Reported measurements

Q: What melting point has been measured for Mn1.08Bi (high-temperature phase, incongruent, peritectic)?
A: 446 °C.

Q: What melting point has been measured for CoBr2 (P-3m1, C6)?
A: 678 °C.

Task: give the experimental result for SmF2 (cubic).
Answer: melting point 1417 °C

Q: What melting point has been measured for MgO (periclase)?
A: 2850 °C.

Task: give the experimental result for Ag.
Answer: melting point 959 °C

Q: What melting point has been measured for Mo (approximate)?
A: 2630 °C.

Task: give the experimental result for Na2S(H2O)5.
Answer: melting point 83 °C

Q: What melting point has been measured for KGd2F7 (congruent)?
A: 1160 °C.